Task: give the experimental result for Hg2Ta2O7.
Answer: band gap 1.8 eV

Q: What band gap has been measured for GaN (P63mc, wurtzite, direct, 300 K)?
A: 3.2 eV.